formula & method & Debye temperature [K] \\
\hline
Au (Fm-3m, fcc) & experiment & 162 \\
Al (low-temperature limit, normal state, calorimetric) & experiment & 418 \\
Na (average value) & experiment & 160 \\
NaF (low-temperature limit, calorimetric) & experiment & 492 \\
Xe (solid, low temperature limit) & experiment & 64 \\
Na24Si136 (type-II clathrate, calorimetric) & experiment & 575 \\
MgSiO3 (ilmenite, from room-temperature elastic moduli, elastic, 298 K) & experiment & 943 \\
Kr (fcc, 30 K) & experiment & 60 \\